compound & method & diffusion prefactor D0 [cm²/s] \\
\hline
Yb (polycrystal, γ, for Yb, 1031 to 1083 K) & experiment & 0.12 \\
NbC0.87 (for Nb, 2373 to 2673 K) & experiment & 4.5 \\
Co (self-diffusion, 99.9+% Co, for Co) & experiment & 0.83 \\
Mo (for H, 500 to 1100 K) & experiment & 0.0004 \\